{"formula": "Pb4Pt (tetragonal)", "source": "experimental", "superconducting temperature [K]": 2.8}
{"formula": "CuS (zero field)", "source": "experimental", "superconducting temperature [K]": 1.6}
{"formula": "DyNi2B2C (body-centred tetragonal)", "source": "experimental", "superconducting temperature [K]": 6}
{"formula": "Nb2.5SnTa0.5", "source": "experimental", "superconducting temperature [K]": 17.6}